Values from experiment

| formula | unit cell, experimental |
|---|---|
| Ca10(PO4)6CO3(H2O) (P63/m, carbonate-apatite, 298 K) | a = 9.436 Å, c = 6.883 Å |
| HoRh (Pm-3m, CsCl type) | a = 3.387 Å |
| BiFeO3 (R3c, powder, rhombohedral perovskite, calcined at 840 C, multiphase sample) | a = 5.574 Å, c = 13.856 Å |
| KHg11 (cubic) | a = 9.645 Å |